Reported measurements

- Na2PtH6: unit cell (measured) a = 7.34 Å
- Ca2Al4Si8O24(H2O)13 (R-3m, chabazite, hexagonal axes): unit cell (measured) a = 13.78 Å, c = 15.06 Å
- SiO2 (moganite (lutecite), monoclinic): unit cell (measured) a = 8.758 Å, b = 4.876 Å, c = 10.715 Å
- CoAsS (cobaltite): unit cell (measured) a = 5.57 Å
- (NH4)2CuCl4(H2O)2 (H4_1 type): unit cell (measured) a = 7.6 Å, c = 7.98 Å
- AlLi (cF16): unit cell (measured) a = 6.37 Å
- Co0.6Cd0.4Fe2O4 (Fd-3m, ceramic, cubic spinel, 298 K): unit cell (measured) a = 8.437 Å
- CeSI (orthorhombic): unit cell (measured) a = 7.33 Å, b = 14.35 Å, c = 7.05 Å
- PtO (tetragonal, PtO type): unit cell (measured) a = 3.04 Å, c = 5.34 Å
- MgAg (Pm-3m, B2): unit cell (measured) a = 3.32 Å
- Ba3NaIrO6 (R-3c, K4CdCl6 type): unit cell (measured) a = 10.128 Å, c = 11.905 Å
- Ni0.78Fe0.25Si1.9475 (ξ): unit cell (measured) a = 5.392 Å
- SmS (divalent Sm, uncollapsed state): unit cell (measured) a = 5.97 Å
- LiVPO4F (triclinic): unit cell (measured) a = 5.309 Å, b = 7.499 Å, c = 5.169 Å
- HIO3 (orthorhombic): unit cell (measured) a = 5.53 Å, b = 5.92 Å, c = 7.75 Å
- Br2 (oC8, 120 K): unit cell (measured) a = 6.737 Å, b = 4.548 Å, c = 8.761 Å
- Th8Al4H8 (I4/mcm, 83 K): unit cell (measured) a = 7.711 Å, c = 6.182 Å
- CsNH2 (P4/nmm, tetragonal): unit cell (measured) a = 5.641 Å, c = 4.195 Å
- Sb (rhombohedral, hexagonal axes): unit cell (measured) a = 4.307 Å, c = 11.273 Å
- Ni5Zn21 (γ-brass): unit cell (measured) a = 8.9 Å
- SrBi2Ta2O9 (bismuth layered perovskite, orthorhombic cell, 298 K): unit cell (measured) c = 25.02 Å
- Al5Mo (P-31c, hexagonal): unit cell (measured) a = 4.957 Å, c = 26.22 Å
- FeMo (σ, tetragonal): unit cell (measured) a = 9.188 Å, c = 4.812 Å
- FeCuCr4S8 (Fd-3m, powder, spinel, disordered tetrahedral cations): unit cell (measured) a = 9.904 Å